Values from experiment

compound	refractive index (lab-measured)
LaF3 (film, at 550 nm, heated substrate, slightly inhomogeneous)	1.59
BePbF4 (at 589 nm, greatest principal value)	1.62
Y2O3 (at 589 nm, 7-coordinated Y, mean over crystal directions if anisotropic)	1.97
BAsO4 (at 589 nm)	1.68